Measured properties

[measured] U (γ, chemical diffusion, dilute solute, for Ba, 1123 to 1313 K): activation energy of diffusion = 171 kJ/mol
[measured] Mg (hcp, for Mg): activation energy of diffusion = 135 kJ/mol